OsTi is a metallic conductor, and has no band gap.

For OsP₄, $E_g$ = 0.4 eV.